Experiments find that SiO2 (β-cristobalite, cubic high-temperature phase) has a unit cell of a = 7.13 Å. Experiments find that Sm2Fe17C2.5 (R-3m, Th2Zn17 type, C content approximate, 298 K) has a unit cell of a = 8.75 Å, c = 12.57 Å.